composition & method & isomer shift [mm/s] \\
\hline
K4Fe(CN)6(H2O)3 (relative to iron metal, for Fe, 298 K) & experiment & -0.04 \\
Sr0.5La1.5Li0.5Fe0.5O4 (relative to alpha-Fe, for Fe, 4.2 K) & experiment & -0.08 \\
GaAs (vs CuI; dilute 129I impurity from implanted 129mTe, as-implanted non-substitutional site, for I, 4.2 K) & experiment & -0.92 \\
EuBa2Fe0.03Cu2.97O7 (powder, against natural iron; doublet C, gamma ray parallel to c, for Fe, 77 K) & experiment & -0.06 \\
Ca1.5GdCe0.5ZrFe4O12 (garnet, relative to alpha-Fe, tetrahedral site, for Fe, 298 K) & experiment & 0.201 \\
Fe3O4 (powder, B site, relative to alpha-Fe, in used catalyst, for Fe, 295 K) & experiment & 0.72 \\
EuCrO3 (against 151Sm (SmF3) source, for Eu, 77.4 K) & experiment & 0.72 \\
LaFe12B6 (18g site, relative to α-Fe, read from figure, for Fe, 298 K) & experiment & 0.012 \\
Sn3(AsO4)2 (relative to SnO2, for Sn) & experiment & 2.97 \\
Fe1.7Ti0.3O3 (ilmenite-hematite solid solution, against sodium nitroprusside, sextet with 47.6 T, mixed Fe2+/Fe3+, for Fe, 298 K) & experiment & 0.8 \\
FeCl2(H2O)4 (relative to sodium nitroprusside, for Fe, 80 K) & experiment & 1.49 \\
Ru(NH3)5(NO)Cl3(H2O) (centre shift relative to Ru metal, for Ru, 4.2 K) & experiment & -0.18 \\
IrO2 (193Ir 73 keV line, against 193Os/Os source, for Ir, 4.2 K) & experiment & -1.466 \\
LiI (129I, relative to ZnTe source, for I, 80 K) & experiment & -0.38 \\
Eu0.94Mo6S6.61 (Chevrel phase, relative to 151Sm2O3 source; magnetically split spectra below 0.5 K, for Eu) & experiment & -12.9 \\
Eu3O4 (Eu3+ site, above Néel temperature, against Eu2O3, for Eu) & experiment & 0.6 \\